Reported measurements

| compound | Schottky barrier for electrons [eV], experimental |
|---|---|
| SiC (P63mc, 4H, C-face, monolayer graphene contact, CVD, with C) | 1.306 |
| GaAs (n-type, unirradiated reference diode, approximate value from C^-2(V) intercept, with Au) | 1 |